[measured] W (high-purity, 1000 K): thermal conductivity = 1.18 W/(cm K)
[measured] Cr (high-purity, 100 K): thermal conductivity = 1.59 W/(cm K)